Bi (in vacuum or argon, 512 K) | lab-measured | mean surface energy 0.521 J/m²
Cu (solid surface against argon) | lab-measured | mean surface energy 1.65 J/m²
Pt (at high temperature) | lab-measured | mean surface energy 2.1 J/m²
MgO (total surface energy, 298 K) | lab-measured | mean surface energy 1.09 J/m²
Ag | lab-measured | mean surface energy 1.44 J/m²
W (bcc, 2273 K) | lab-measured | mean surface energy 2.8 J/m²
Cu | lab-measured | mean surface energy 1.65 J/m²
W (crystal-vapor, generally at elevated temperature) | lab-measured | mean surface energy 2.8 J/m²
Pb | lab-measured | mean surface energy 0.56 J/m²
Cu0.9922Sb0.0078 (1223 K) | lab-measured | mean surface energy 0.9 J/m²
Ag (thin foil, mean over temperature range, 923 to 1123 K) | lab-measured | mean surface energy 1.14 J/m²
Cu (1173 K) | lab-measured | mean surface energy 1.75 J/m²
Al2O3 (solid, in vacuo or inert atmosphere, 2123 K) | lab-measured | mean surface energy 0.905 J/m²
NaCl (total surface energy (enthalpy); BET area) | lab-measured | mean surface energy 0.305 J/m²
Ag (in equilibrium with own vapor, 1180 K) | lab-measured | mean surface energy 1.14 J/m²
Pb (in vacuum, 583 K) | lab-measured | mean surface energy 0.56 J/m²
Au (mean of three investigations, 923 to 1293 K) | lab-measured | mean surface energy 1.51 J/m²
Ag (at melting point, in vacuum) | lab-measured | mean surface energy 1.205 J/m²
Ti | lab-measured | mean surface energy 1.96 J/m²
TiC (1373 K) | lab-measured | mean surface energy 1.19 J/m²
Fe (1723 K) | lab-measured | mean surface energy 2.3 J/m²
MgO(Al2O3)1.06 (spinel, surface enthalpy) | lab-measured | mean surface energy 1.51 J/m²
Cu | lab-measured | mean surface energy 1.725 J/m²
Ga (283 to 293 K) | lab-measured | mean surface energy 0.767 J/m²
Al2O3 (2123 K) | lab-measured | mean surface energy 0.95 J/m²
Al2O3 (γ, surface enthalpy) | lab-measured | mean surface energy 1.67 J/m²
Pb (generally measured just below the melting point) | lab-measured | mean surface energy 0.56 J/m²
TiO2 (Pbca, brookite, surface enthalpy, from nanocrystalline samples) | lab-measured | mean surface energy 1 J/m²
Ni | lab-measured | mean surface energy 1.82 J/m²
SiO2 | lab-measured | mean surface energy 0.287 J/m²
Au (average over orientations, extrapolated to 0 K, 0 K) | lab-measured | mean surface energy 1.5 J/m²
Au (high temperature, printed temperature unit doubtful) | lab-measured | mean surface energy 1.4 J/m²